Na2CaSi20Al4O48(H2O)14 (at 589 nm, mordenite, greatest principal value) | lab-measured | refractive index 1.48
KMgSO4Cl(H2O)3 (C2/m, at 589 nm, kainite, least principal value) | lab-measured | refractive index 1.494
Be2SiO4 (R-3, at 670.8 nm, phenakite, along c) | lab-measured | refractive index 1.6666
SiO2 (amorphous, film, visible range) | lab-measured | refractive index 1.48
LiB3O5 (Pna21, at 1064 nm, middle principal value, 298 K) | lab-measured | refractive index 1.59
Fe3(SO4)2(OH)5(H2O)2 (R3m, at 589 nm, carphosiderite, in the basal plane) | lab-measured | refractive index 1.816
PbCrO4 (P21/c, at 671 nm, crocoite, middle principal value) | lab-measured | refractive index 2.37
MgO (at 589 nm, periclase) | lab-measured | refractive index 1.732